Reported measurements

As measured, Au is found to have a heat of fusion of 12.4 kJ/mol.
As measured, Al (fcc) is found to have a heat of fusion of 10.55 kJ/mol.
As measured, KI (Fm-3m, B1) is found to have a heat of fusion of 26.4 kJ/mol.
As measured, BaCl2 (β) is found to have a heat of fusion of 15.991 kJ/mol.
SnCl2 (orthorhombic) was studied experimentally, and its heat of fusion equals 12.8 kJ/mol.
MgI2 was studied experimentally, and its heat of fusion equals 26 kJ/mol.
As measured, Kr (solid) is found to have a heat of fusion of 1.637 kJ/mol.
NbO was studied experimentally, and its heat of fusion equals 67 kJ/mol.
As measured, K is found to have a heat of fusion of 2.335 kJ/mol.
As measured, BrF5 (solid) is found to have a heat of fusion of 5.7 kJ/mol.
As measured, InI (orthorhombic) is found to have a heat of fusion of 22.4 kJ/mol.
NaCl was studied experimentally, and its heat of fusion equals 29.22 kJ/mol.